Laboratory data

## AgCl (cerargyrite, 298 K)
Experimental results
standard entropy: 96.2 J/(mol K)

## Gd (hexagonal)
Experimental results
standard entropy: 68 J/(mol K)

## CuI (298 K)
Experimental results
standard entropy: 96.7 J/(mol K)

## Mn (γ)
Experimental results
standard entropy: 32.3 J/(mol K)

## Te (Se type, 298 K)
Experimental results
standard entropy: 49.9 J/(mol K)

## AsS (realgar, 298.15 K)
Experimental results
standard entropy: 63.51 J/(mol K)

## PbBr2 (298 K)
Experimental results
standard entropy: 161 J/(mol K)

## Nb (298 K)
Experimental results
standard entropy: 36.27 J/(mol K)

## Au (298 K)
Experimental results
standard entropy: 47.5 J/(mol K)

## BaI2 (Pnma, C23, 298 K)
Experimental results
standard entropy: 165.1 J/(mol K)

## KF(H2O)2 (298 K)
Experimental results
standard entropy: 155.3 J/(mol K)

## AgNO2 (orthorhombic, 298 K)
Experimental results
standard entropy: 128 J/(mol K)

## Y2O3 (cubic, 298 K)
Experimental results
standard entropy: 99 J/(mol K)

## AgNO2
Experimental results
standard entropy: 128.26 J/(mol K)

## Cs2SeO4 (orthorhombic)
Experimental results
standard entropy: 218 J/(mol K)

## MgSO3 (298 K)
Experimental results
standard entropy: 92 J/(mol K)